{"formula": "GaP (cubic)", "source": "experimental", "elastic constant C11 [GPa]": 140.5}
{"formula": "Ge (high purity, 500 K)", "source": "experimental", "elastic constant C11 [GPa]": 126.1}
{"formula": "GaSb (F-43m, 3e+18 carriers per cm³, zincblende, n-type, Te-doped, 300 K)", "source": "experimental", "elastic constant C11 [GPa]": 88.39}
{"formula": "KCl (298 K)", "source": "experimental", "elastic constant C11 [GPa]": 40.95}
{"formula": "CaF2 (cubic, 298 K)", "source": "experimental", "elastic constant C11 [GPa]": 166}
{"formula": "U (alpha, 293 K)", "source": "experimental", "elastic constant C11 [GPa]": 214.86}
{"formula": "Ca3Fe2Si3O12 (Ia-3d, andradite, garnet, 96 mol% andradite, 298 K)", "source": "experimental", "elastic constant C11 [GPa]": 289}
{"formula": "ZnS (cubic (c-ZnS))", "source": "experimental", "elastic constant C11 [GPa]": 102}
{"formula": "Ni (fcc)", "source": "experimental", "elastic constant C11 [GPa]": 251.6}
{"formula": "Fe (cubic, 293 K)", "source": "experimental", "elastic constant C11 [GPa]": 228}
{"formula": "BaF2 (cubic, 298 K)", "source": "experimental", "elastic constant C11 [GPa]": 89.15}
{"formula": "U (orthorhombic, 293 K)", "source": "experimental", "elastic constant C11 [GPa]": 214.86}
{"formula": "CaF2 (cubic, 298 K)", "source": "experimental", "elastic constant C11 [GPa]": 164.2}
{"formula": "CaF2 (adiabatic, 298 K)", "source": "experimental", "elastic constant C11 [GPa]": 164}
{"formula": "Sn (I41/amd, β, 301 K)", "source": "experimental", "elastic constant C11 [GPa]": 72}
{"formula": "CO (β, 68 K)", "source": "experimental", "elastic constant C11 [GPa]": 1.9}